Reported measurements

NaCl (cubic, 298 K) | measured | elastic constant C11 49 GPa
PbMg0.2233Nb0.4467Ti0.33O3 (poled, small signal, laboratory grade) | measured | elastic constant C11 115 GPa
RbCl (cubic, 300 K) | measured | elastic constant C11 36 GPa
ZnS (cubic) | measured | elastic constant C11 102 GPa
KCl (Fm-3m, NaCl structure, adiabatic, 298 K) | measured | elastic constant C11 41 GPa
CaO (lime, 298 K) | measured | elastic constant C11 224 GPa
CdSe (298 K) | measured | elastic constant C11 74 GPa
Hf (hexagonal, adiabatic, 298 K) | measured | elastic constant C11 181 GPa